Laboratory data

Experiment gives CaPb3 (Pm-3m, L1_2) a unit cell of a = 4.91 Å.

Experiments find that Fe2SiO4 (fayalite (olivine), 298 K) has a unit cell of a = 4.82 Å, b = 10.47 Å, c = 6.1 Å.